Reported measurements

[experimental] H2O (ice, 273 K): heat capacity = 36 J/(mol K)
[experimental] Er (293 K): heat capacity = 28.02 J/(mol K)